Values from experiment

compound	unit cell (measured)
AgPbSb3S6 (andorite VI (senandorite), orthorhombic)	b = 19.17 Å
Al5.03Ge0.97Pb0.15Nd0.06O9.71 (mullite)	a = 7.665 Å, b = 7.791 Å, c = 2.921 Å